Measured properties

[lab-measured] Fe3(P2O7)2: unit cell = a = 8.95 Å, b = 12.23 Å, c = 10.17 Å
[lab-measured] CuYPbS3 (orthorhombic): unit cell = a = 10.2 Å, b = 3.94 Å, c = 12.96 Å